Laboratory data

When Sn (electrical conductivity, 273 K) is measured, the resistivity is 10 μΩ cm.

Researchers measured EuBa2Cu3O7 (film, 0.5 um sputtered film on MgO (100), 300 K) and found that its resistivity is 400 μΩ cm.

Researchers measured Na (298 K) and found that its resistivity is 4.9 μΩ cm.

When Ag (conductivity, approximate, 293 K) is measured, the resistivity is 1.6 μΩ cm.

When Mg (hcp, conductivity) is measured, the resistivity is 4.2 μΩ cm.

When Cd (hcp, 295 K) is measured, the resistivity is 7.3 μΩ cm.

When Ga (solid at melting point, approximate, along b, 303 K) is measured, the resistivity is 8 μΩ cm.

Researchers measured C6Li (stage 1, in the basal plane, 300 K) and found that its resistivity is 4 μΩ cm.

Researchers measured Be (polycrystal, commercially pure grade, up to 1.5% BeO) and found that its resistivity is 4.2 μΩ cm.

When Au0.057Pd0.943 (273 K) is measured, the resistivity is 13 μΩ cm.

Researchers measured Pb (Fm-3m, fcc, 473 K) and found that its resistivity is 36 μΩ cm.

Researchers measured Mg (along c, 293 K) and found that its resistivity is 3.8 μΩ cm.

Researchers measured Ca and found that its resistivity is 3.4 μΩ cm.

Researchers measured Mo (bulk) and found that its resistivity is 5 μΩ cm.

When Hf (400 K) is measured, the resistivity is 48 μΩ cm.

Researchers measured Fe0.612Ni0.388 (303 K) and found that its resistivity is 66 μΩ cm.